Reported measurements

formula & method & Néel temperature [K] \\
\hline
Fe3BO5 (ludwigite, onset of order on Fe triad sites only; further magnetic transitions at 74 and 50 K) & experiment & 112 \\
HoFeO3 (Fe sublattice ordering) & experiment & 644 \\
RbFeSe2 (C2/c) & experiment & 250 \\
NiF2 & experiment & 73.2 \\
TbB6 (sample contaminated with other boride phases) & experiment & 23 \\
Cs2MnCl4(H2O)2 (P-1) & experiment & 1.81 \\
Fe2TiO4 & experiment & 140 \\
Y3Fe5O12 (amorphous, roller-quenched flakes, under 3% crystalline) & experiment & 40 \\
ErBa2Cu3O7 (oxygen content 7-x) & experiment & 0.6 \\
Sr2CoOsO6 (double perovskite, upper of two antiferromagnetic transitions) & experiment & 108 \\
CoO (Fm-3m, NaCl type) & experiment & 287.25 \\
MnS (F-43m, β, zinc blende, approximate value) & experiment & 100 \\
Ca10(Pt3As8)(Fe2As2)5 (approximate) & experiment & 100 \\
BiFeO3 (ceramic, perovskite, minimum of longitudinal elastic constant at 10 MHz) & experiment & 660 \\
Gd0.45Lu0.55 (extrapolated to 1 bar from high-pressure data) & experiment & 147 \\
Cr (approximate value) & experiment & 310 \\
Dy (listed as magnetic ordering temperature) & experiment & 184 \\
YMnO3 (film, hexagonal, (11-21)-oriented film on Si(111)) & experiment & 70 \\
CePdIn (P-62m, Fe2P type) & experiment & 1.8 \\
MnBr2(H2O)4 & experiment & 2.2 \\
K2IrCl6 & experiment & 3.05 \\
Dy (hcp) & experiment & 178.5 \\
Mn (alpha) & experiment & 100 \\
Er (upper limit of longitudinal-wave order) & experiment & 85 \\